- Ag (Fm-3m, fcc (A1)): work function (measured) 4.5 eV
- Si ((111) face, p-type, 1 ohm cm, 7x7 reconstructed, bands flattened by surface photovoltage under He I irradiation, 60 K): work function (measured) 5.55 eV
- W (polycrystal): work function (measured) 4.49 eV
- LaB6: work function (measured) 2.87 eV
- Rh (carefully out-gassed surface): work function (measured) 4.58 eV
- Pd: work function (measured) 4.82 eV
- InSb (F-43m, zinc blende): work function (measured) 4.77 eV
- Si ((001) face, clean 2x1 reconstructed surface): work function (measured) 4.82 eV